V₃As is a metallic conductor, and has no band gap. Ga0.5In0.5As has a band gap of around 0.72 eV.